Laboratory data

Experiment gives PbS a zone-centre TO phonon of 65 cm⁻¹.
Experiment gives RbBr a zone-centre TO phonon of 89.7 cm⁻¹.
Experiments find that ZnO (E1) has a zone-centre TO phonon of 412 cm⁻¹.
Experiment gives NaCl (film, frequency of maximum absorption) a zone-centre TO phonon of 163.8 cm⁻¹.